Band gap
- AgPbSbS3: 1.5 eV
- PbBi4Te7: 0.2 eV